Reported measurements

By experiment, one obtains for InP (film, acceptor, p-type LPE layer, for Ce) a defect level above the valence band of 31 meV.

Measurements on Si (acceptor, shallowest reported, for B, 300 K) yield a defect level above the valence band of 45 meV.

Measurements on GaAs (acceptor, one of two levels, for Li) yield a defect level above the valence band of 50 meV.

Measurements on SiC (F-43m, 3C, acceptor, approximate, for Al) yield a defect level above the valence band of 260 meV.

Measurements on SiC (P63mc, 4H, acceptor, for Ga, 4 K) yield a defect level above the valence band of 267 meV.

By experiment, one obtains for GaAs (acceptor, C on As site, for C) a defect level above the valence band of 26 meV.

By experiment, one obtains for CdS (acceptor, substitutional, for Na) a defect level above the valence band of 169 meV.

By experiment, one obtains for Si (for B) a defect level above the valence band of 45 meV.